Values from experiment

Measurements on Fe3O4 (magnetite, 293 K) yield a saturation magnetisation of 0.609 T.

By experiment, one obtains for Tm3Fe5O12 (Ia-3d, garnet, 298 K) a saturation magnetisation of 0.1397 T.

Measurements on Ni0.8Fe0.2 yield a saturation magnetisation of 0.9 T.

Measurements on Co0.8Cr0.2 (P63/mmc, film, hcp, typical value, sputtered) yield a saturation magnetisation of 0.503 T.

By experiment, one obtains for Y0.9Gd1.5Yb0.6Fe4.5Al0.5O12 (film, garnet, LPE film on {111} garnet substrate, 298 K) a saturation magnetisation of 0.0186 T.

By experiment, one obtains for Nd2Fe17N2.7 (298 K) a saturation magnetisation of 1.6 T.

Measurements on SmFe11Ti (I4/mmm, ThMn12 type, 298 K) yield a saturation magnetisation of 1.21 T.

Measurements on Co (P63/mmc, hcp, 300 K) yield a saturation magnetisation of 1.722 T.

Measurements on YCo11Ti (spontaneous magnetic polarisation Js, 298 K) yield a saturation magnetisation of 0.93 T.

By experiment, one obtains for Bi0.1Y2.9Fe5O12 (film, garnet, epitaxial on (111) GGG, nominal composition) a saturation magnetisation of 0.175 T.

Measurements on Fe14Gd2B (300 K) yield a saturation magnetisation of 0.94 T.

By experiment, one obtains for Fe0.879Si0.121 (polycrystal, rapidly quenched, Fe-6.5 wt% Si) a saturation magnetisation of 1.8 T.

By experiment, one obtains for Fe2O3 (maghemite) a saturation magnetisation of 0.535 T.

By experiment, one obtains for Ba2Co2Fe12O22 (293 K) a saturation magnetisation of 0.235 T.

By experiment, one obtains for Fe0.65Co0.35 (extrapolated to 0 K, maximum of composition curve, about 35% Co, 0 K) a saturation magnetisation of 2.46 T.

Measurements on SrFe12O19 (P63/mmc, magnetoplumbite, 293 K) yield a saturation magnetisation of 0.4652 T.

Measurements on Fe (α) yield a saturation magnetisation of 2.16 T.

Measurements on GdFe2 (amorphous, 300 K) yield a saturation magnetisation of 0.467 T.

By experiment, one obtains for Fe0.924Si0.076 (nominal 4% Si by weight) a saturation magnetisation of 1.973 T.

By experiment, one obtains for BaZnTiFe10O19 (M-type hexagonal ferrite) a saturation magnetisation of 0.35 T.

Measurements on Eu2Er1Ga0.7Fe4.3O12 (Ia-3d, garnet, flux-grown) yield a saturation magnetisation of 0.0248 T.

Measurements on Co91Nb6Zr3 (amorphous, film, approximate) yield a saturation magnetisation of 1.3 T.

Measurements on PbFe12O19 (P63/mmc, magnetoplumbite, 298 K) yield a saturation magnetisation of 0.43 T.

By experiment, one obtains for Ba2Ni2Fe12O22 (Y-type, 293 K) a saturation magnetisation of 0.16 T.